Values from experiment

Task: give the experimental result for Re.
Answer: Debye temperature 450 K

Task: give the experimental result for Ca (low-temperature limit, calorimetric, 0 K).
Answer: Debye temperature 230 K

Task: give the experimental result for Ni (Fm-3m, fcc).
Answer: Debye temperature 450 K

Task: give the experimental result for La (from measurements near half the Debye temperature).
Answer: Debye temperature 130 K

Task: give the experimental result for GaP (F-43m, zincblende).
Answer: Debye temperature 445 K

Task: give the experimental result for Fe0.14Al0.86 (amorphous, film, Fe-projected, from Lamb-Mössbauer f-factor at room temperature, 298 K).
Answer: Debye temperature 359 K

Task: give the experimental result for MgO (calorimetric).
Answer: Debye temperature 750 K

Task: give the experimental result for Ta (Debye fit near T/theta = 0.3, calorimetric).
Answer: Debye temperature 230 K

Q: What Debye temperature has been measured for LiCl (from liquid-helium-range heat capacity, calorimetric)?
A: 422 K.

Task: give the experimental result for Dy (effective value at T near half the Debye temperature, calorimetric).
Answer: Debye temperature 155 K

Q: What Debye temperature has been measured for ZnGeP2 (I-42d, chalcopyrite)?
A: 420 K.

Task: give the experimental result for NaCl (from T^3 law near 0 K, calorimetric).
Answer: Debye temperature 320 K

Task: give the experimental result for As (low-temperature value).
Answer: Debye temperature 282 K

Task: give the experimental result for NaCl (Fm-3m, rocksalt, harmonic high-temperature limit, calorimetric).
Answer: Debye temperature 290 K

Q: What Debye temperature has been measured for ZnS (low-temperature limit, near 0 K, calorimetric)?
A: 315 K.

Task: give the experimental result for KCl (from sound speed, elastic).
Answer: Debye temperature 246 K

Q: What Debye temperature has been measured for AuIn2 (Au fcc / In sc)?
A: 187 K.

Task: give the experimental result for Ti2GeC (211 MAX phase, elastic).
Answer: Debye temperature 728 K

Task: give the experimental result for Si (from heat capacity at T near half the Debye temperature, calorimetric).
Answer: Debye temperature 630 K

Task: give the experimental result for Nd (effective value at T near half the Debye temperature, calorimetric).
Answer: Debye temperature 150 K

Task: give the experimental result for Na (resistivity).
Answer: Debye temperature 180 K

Q: What Debye temperature has been measured for C (graphite, 0 K)?
A: 402 K.

Q: What Debye temperature has been measured for LaCl3 (calorimetric)?
A: 145 K.

Q: What Debye temperature has been measured for Bi2Te3?
A: 155 K.

Task: give the experimental result for ZnO (hexagonal, effective value from Zn-site recoil-free fraction, along c).
Answer: Debye temperature 315 K

Task: give the experimental result for Bi2O3 (α).
Answer: Debye temperature 316 K

Task: give the experimental result for Ge (from heat capacity near half the Debye temperature, calorimetric).
Answer: Debye temperature 370 K

Q: What Debye temperature has been measured for Mg2Ge (calculated from measured elastic constants, elastic)?
A: 492 K.

Task: give the experimental result for Ba8Ag6Ge40 (type-I clathrate, diffraction).
Answer: Debye temperature 240 K

Task: give the experimental result for Be (from specific heat at half the Dulong-Petit value, calorimetric).
Answer: Debye temperature 1000 K

Q: What Debye temperature has been measured for Sr?
A: 148 K.

Task: give the experimental result for Zn (hcp, from elastic data, elastic).
Answer: Debye temperature 307 K